Experimental results

| composition | microindentation hardness [kgf/mm²], experimental |
|---|---|
| Si3N4 (ceramic) | 2200 |